MoN
Band gap: 0 eV

IrMo3
Band gap: 0 eV